Gd3CrS6 (orthorhombic) | lab-measured | unit cell a = 13.26 Å, b = 16.46 Å, c = 3.9 Å
NiS (R3m, millerite) | lab-measured | unit cell a = 9.61 Å, c = 3.14 Å
MgTlP3O9 | lab-measured | unit cell a = 7.185 Å, b = 12.05 Å, c = 9.331 Å
HoOsB2 (orthorhombic LuRuB2 type) | lab-measured | unit cell a = 5.85 Å, b = 5.286 Å, c = 6.355 Å
LaCl3(H2O)7 (pseudomonoclinic A-centred cell, Z=4, 298 K) | lab-measured | unit cell b = 10.7 Å
Sb2Se3 | lab-measured | unit cell b = 4.008 Å
NbN (P63/mmc, δ', anti-NiAs type, nominal formula, NbNx) | lab-measured | unit cell a = 2.968 Å, c = 5.535 Å
Sr2Bi4Ti5O18 (five-layer Aurivillius, orthorhombic (pseudo-tetragonal), 298 K) | lab-measured | unit cell a = 5.461 Å, b = 5.461 Å, c = 48.8 Å